Values from experiment

Experiments find that PbBi2Nb2O9 (Bi4Ti3O12-related layered perovskite) has a ferroelectric Curie temperature of 550 °C.